Experimental results

- TiC (ceramic, sintered, 373 K): thermal conductivity (measured) 33 W/(m K)
- SiC (P63mc, 6H, along a, 300 K): thermal conductivity (measured) 450 W/(m K)